Values from experiment

Experiments find that KF has a cohesive energy of 3.8 eV per atom.
Experiment gives Co a cohesive energy of 4.387 eV per atom.
Experiment gives HfC (Fm-3m, NaCl type) a cohesive energy of 8.505 eV per atom.
Experiment gives AlN (P63mc, wurtzite) a cohesive energy of 5.83 eV per atom.
Experiment gives Nd a cohesive energy of 3.35 eV per atom.
Experiments find that Al2O3 (hexagonal, 0 K) has a cohesive energy of 6.342 eV per atom.
Experiment gives La2Te3 a cohesive energy of 4.76 eV per atom.
Experiments find that Ta (heat of sublimation) has a cohesive energy of 8.1 eV per atom.
Experiment gives Au (fcc, sublimation energy, Einstein model analysis) a cohesive energy of 3.82 eV per atom.
Experiments find that Pt (enthalpy of atomization) has a cohesive energy of 5.85 eV per atom.
Experiments find that I (orthorhombic, standard enthalpy of atomisation, 298 K) has a cohesive energy of 1.107 eV per atom.
Experiment gives U (from enthalpy values) a cohesive energy of 5.5 eV per atom.
Experiments find that U (heat of atomization) has a cohesive energy of 5.42 eV per atom.
Experiment gives Al (standard sublimation enthalpy) a cohesive energy of 3.42 eV per atom.
Experiments find that Xe (solid, heat of sublimation at 0 K, 0 K) has a cohesive energy of 0.1639 eV per atom.
Experiments find that SiI4 has a cohesive energy of 2.18 eV per atom.